Laboratory data

AuSb2 (Pa-3, aurostibite, calculated from lattice constant) by measurement -> density 9.91 g/cm³
Na2MoO4(H2O)2 (Pbca) by measurement -> density 2.56 g/cm³
CuPbTeO5 (triclinic, calculated from X-ray cell) by measurement -> density 7.532 g/cm³
Pr2SnSe5 (tetragonal) by measurement -> density 6.01 g/cm³
BaMoO4 (tetragonal, 298 K) by measurement -> density 5.01 g/cm³
P (metallic, 273 K) by measurement -> density 2.34 g/cm³
(H3O)2Mg(UO2)2(SiO4)2(H2O)4 (sklodowskite) by measurement -> density 3.54 g/cm³
C (amorphous, film, ion-beam deposited, about 90% sp3, under 9 at.% H) by measurement -> density 3 g/cm³
EuTe (Fm-3m, rock salt) by measurement -> density 6.45 g/cm³
Ta (reinforcement filament or whisker, from specific gravity) by measurement -> density 16.6 g/cm³
PbTe (cubic, specific gravity) by measurement -> density 8.16 g/cm³
Pr3Se2SiN3 (trigonal, calculated from X-ray cell) by measurement -> density 6.047 g/cm³
Ti (commercial purity, 298 K) by measurement -> density 4.507 g/cm³
NaF by measurement -> density 2.78 g/cm³
KSn5Bi5Se13 (monoclinic, calculated from X-ray cell) by measurement -> density 6.668 g/cm³
ReBr3 by measurement -> density 6.1 g/cm³